Measured properties

- GaSb (F-43m, zincblende): zone-centre LO phonon (experimental) 240 cm⁻¹
- CuCl (40 K): zone-centre LO phonon (experimental) 210 cm⁻¹
- YbTe (Fm-3m): zone-centre LO phonon (experimental) 145 cm⁻¹
- GaAs: zone-centre LO phonon (experimental) 280 cm⁻¹
- Al0.15Ga0.85N (film, A1, strained on GaN, along c): zone-centre LO phonon (experimental) 762.1 cm⁻¹
- InN (wurtzite, A1, extrapolated to 0 K, 0 K): zone-centre LO phonon (experimental) 595.8 cm⁻¹
- NaF (Fm-3m, NaCl structure, 298 K): zone-centre LO phonon (experimental) 419 cm⁻¹
- Al0.59Sc0.41N (P63mc, film, wurtzite, quasi-A1(LO), c-axis textured sputtered film under residual stress): zone-centre LO phonon (experimental) 814.6 cm⁻¹